Values from experiment

[measured] CeCd (Pm-3m, B2 (CsCl type)): unit cell = a = 3.86 Å
[measured] PrBa2Cu2.4Zn0.6O7 (ceramic, oxygen content 7-δ): unit cell = a = 3.91 Å, b = 3.923 Å, c = 11.689 Å
[measured] Rb7Pa6F31 (R-3): unit cell = a = 15.49 Å, c = 10.75 Å
[measured] CdS (P63mc, wurtzite, 300 K): unit cell = a = 4.14 Å, c = 6.71 Å